According to lab measurements, CaFeAsF (P4/nmm, powder, ZrCuSiAs type, 298 K) has a unit cell of a = 3.878 Å, c = 8.593 Å.
According to lab measurements, Pb3As5S10 (rathite III) has a unit cell of a = 24.52 Å, b = 7.91 Å, c = 8.43 Å.
According to lab measurements, CaSnO3 (orthorhombic perovskite) has a unit cell of a = 5.514 Å, b = 5.663 Å, c = 7.882 Å.
In the laboratory, Y (Im-3m, bcc, high-temperature allotrope) shows a unit cell of a = 4.11 Å.
In the laboratory, TmVO3 (orthorhombic) shows a unit cell of a = 5.237 Å, b = 5.573 Å, c = 7.545 Å.
In the laboratory, NaSbO3 (Fd-3m, cubic) shows a unit cell of a = 10.2 Å.
In the laboratory, Fe7Mo6 (R-3m, D8_5 type) shows a unit cell of a = 4.75 Å, c = 25.68 Å.
According to lab measurements, CuPb(SO4)(OH)2 (linarite) has a unit cell of b = 5.646 Å.
According to lab measurements, Os (hexagonal, 0 K) has a unit cell of a = 2.732 Å, c = 4.315 Å.
In the laboratory, K2V3O8 (P4bm, fresnoite type) shows a unit cell of a = 8.87 Å, c = 5.215 Å.
According to lab measurements, Ba3Si4Ta6O26 has a unit cell of a = 8.99 Å, c = 7.79 Å.
According to lab measurements, Y0.0124U0.9876Be13 has a unit cell of a = 10.255 Å.
According to lab measurements, Fe3Si (Fm-3m, gupeiite) has a unit cell of a = 5.67 Å.
In the laboratory, Pb(Mg0.5W0.5)O3 (perovskite) shows a unit cell of a = 4 Å.
In the laboratory, Ga4SnS7 (monoclinic) shows a unit cell of a = 7.269 Å, b = 6.361 Å, c = 12.408 Å.
In the laboratory, (NH4)6P6O18(NH4NO3)(H2O) shows a unit cell of a = 10.09 Å, b = 10.146 Å, c = 6.71 Å.
In the laboratory, Cu0.5Fe2.5O4 (Fd-3m, polycrystal, spinel, quenched from 1150 °C, 298 K) shows a unit cell of a = 8.424 Å.
In the laboratory, GeFe2O4 (Fd-3m, brunogeierite) shows a unit cell of a = 8.409 Å.
According to lab measurements, Na1.5Mg2Al5.5Si30.5O72(H2O)18 (ferrierite) has a unit cell of a = 19.16 Å, b = 14.13 Å, c = 7.49 Å.
According to lab measurements, NH4NO3 (CsCl type, high-temperature form, above 125 C) has a unit cell of a = 4.39 Å.
According to lab measurements, NdOs4P12 (Im-3, filled skutterudite) has a unit cell of a = 8.064 Å.
In the laboratory, Hf0.248Zr0.752TiO4 (ceramic, high-temperature form, α-PbO2 type, quenched from 1300 C) shows a unit cell of a = 4.79 Å, b = 5.504 Å, c = 5.035 Å.
In the laboratory, Ta2B (tetragonal) shows a unit cell of a = 5.778 Å.
In the laboratory, K3Bi (Fm-3m, BiF3 type) shows a unit cell of a = 8.805 Å.
In the laboratory, ZrBr (R-3m, ZrCl type, varies with stoichiometry) shows a unit cell of c = 28.06 Å.
According to lab measurements, NH4Fe3(SO4)2(OH)6 (R-3m, ammoniojarosite) has a unit cell of a = 7.327 Å, c = 17.5 Å.
In the laboratory, Sr10(CrO4)6Cl2 (P63, apatite) shows a unit cell of a = 10.125 Å, c = 7.328 Å.
According to lab measurements, LiCo0.5Ti0.5O2 (LiFeO2 type (NaCl superstructure or random)) has a unit cell of a = 4.166 Å.
In the laboratory, Mg2SiO4 (olivine, natural crystal, about 10% Fe for Mg) shows a unit cell of a = 4.76 Å, b = 10.22 Å, c = 5.99 Å.
In the laboratory, RhThAl (P-62m, Fe2P type) shows a unit cell of a = 7.183 Å, c = 4.12 Å.
According to lab measurements, Ba2CoO4 has a unit cell of a = 7.65 Å, b = 5.85 Å, c = 10.337 Å.
In the laboratory, NaTl2Co(NO2)6 (J2_1 or related structure) shows a unit cell of a = 10.25 Å.